[measured] Pb0.5Bi0.5Ti0.5Sc0.15Fe0.35O3 (ceramic, perovskite): piezoelectric coefficient d33 = 172 pC/N